Values from experiment

compound & method & heat of adsorption [eV] \\
\hline
NaCl ((001) face, single adatom, deduced with nucleation model, for Ag) & experiment & 0.41 \\
Re (polycrystal, per positive ion, desorbed as ion, low coverage, for Cs+) & experiment & 2 \\
Mo (polycrystal, mean desorption energy, neutrals and ions averaged, for F) & experiment & 4.6 \\
Pd ((111) face, coverage up to 1/3 monolayer, for CO) & experiment & 1.5 \\
Fe ((110) face, metal-H bond energy, per H atom relative to free atom, for H) & experiment & 2.8 \\